Reported measurements

- Cl (solid, 58 K): Debye temperature (measured) 115 K
- Rb (fitted from about one third of Debye temperature up to it, resistivity): Debye temperature (measured) 55 K
- SiC (P63mc, wurtzite): Debye temperature (measured) 1195 K
- Tl (for T near half the Debye temperature, calorimetric): Debye temperature (measured) 90 K
- Pr (calorimetric): Debye temperature (measured) 152 K
- Ar (solid, low-temperature limit, from T^3 law, calorimetric): Debye temperature (measured) 92 K
- Ni (fcc): Debye temperature (measured) 390 K
- RbBr (Fm-3m, NaCl type, from X-ray Debye-Waller factors, diffraction): Debye temperature (measured) 121 K
- Ta: Debye temperature (measured) 246 K
- MgO (approximate value, elastic): Debye temperature (measured) 950 K
- Pu (α, 0 K): Debye temperature (measured) 171 K
- Au (value at 0 K, elastic): Debye temperature (measured) 162 K
- Pt (Grüneisen-Bloch, from a third of the characteristic temperature up to it, resistivity): Debye temperature (measured) 240 K
- NiSe2 (measured at about half the Debye temperature): Debye temperature (measured) 297 K
- Zr (Debye fit near T/theta = 0.3, calorimetric): Debye temperature (measured) 240 K
- ZnS (F-43m, sphalerite, 0 K): Debye temperature (measured) 341 K
- CeRu4Sn6: Debye temperature (measured) 250 K
- Si (mostly from low-temperature calorimetry): Debye temperature (measured) 645 K
- PbTe (Fm-3m, 3e+18 carriers per cm³, NaCl type, elastic): Debye temperature (measured) 159.7 K
- NaCl (rock salt): Debye temperature (measured) 281 K
- Ti (low-temperature limit, calorimetric): Debye temperature (measured) 420 K
- SiC (α): Debye temperature (measured) 1200 K
- Ti (P63/mmc, α, calorimetric): Debye temperature (measured) 420 K
- Ag (calorimetric): Debye temperature (measured) 215 K